Laboratory data

| compound | formation enthalpy [kJ/mol], experimental |
|---|---|
| MnS (amorphous, pink form, 298 K) | -213.8 |
| Al2O3(H2O) (Cmcm, boehmite, 298 K) | -1974.8 |
| MoCl2 | -285 |
| SnS2 (berndtite, 298 K) | -153.6 |
| CaAl2Al2Si2O10(OH)2 (margarite, 298 K) | -6241.6 |
| PbSO4 | -921.1 |
| CuS (hexagonal, 298 K) | -48.5 |
| XeF2 (solid, 298 K) | -163 |